Experimental results

composition & method & density [kg/m³] \\
\hline
Tm (hexagonal) & experiment & 9325 \\
Ag (99.9% purity, 293 K) & experiment & 10520 \\